By experiment, one obtains for Th (calorimetric) a Debye temperature of 164.1 K.
By experiment, one obtains for Fe2O3 (from liquid-helium-range heat capacity, calorimetric) a Debye temperature of 660 K.